Values from experiment

By experiment, one obtains for BaCo2(PO4)2 (O bonded to Ba, for P-O) a bond length of 1.51 Å. By experiment, one obtains for BaTe (Fm-3m, rock-salt, for Ba-Te) a bond length of 3.493 Å. Measurements on FeP (MnP type, for Fe-P) yield a bond length of 2.31 Å. Measurements on MgTe (P63mc, wurtzite, for Mg-Te) yield a bond length of 2.756 Å. By experiment, one obtains for Nb3Ge (amorphous, for Nb-Ge) a bond length of 2.64 Å. By experiment, one obtains for CaPO3F(H2O)2 (one of three inequivalent P-O bonds, for P-O) a bond length of 1.503 Å. Measurements on Fe2Mo3O8 (P63mc, kamiokite, mean, octahedral Fe site, for Fe-O) yield a bond length of 2.11 Å. Measurements on LiAlSi2O6 (C2/c, spodumene, C-centered clinopyroxene, mean of 6, M2 site, for Li-O) yield a bond length of 2.213 Å.